Pd₃Ag₂S is a metal, with no energy gap. SrPd₂P₂ has no energy gap: it is a metal. Another example is Pb₂Pd(SeO₃)₂Cl₂, with an energy gap of around 1.96 eV. Pd₂SnTm is a metallic conductor, and has no energy gap.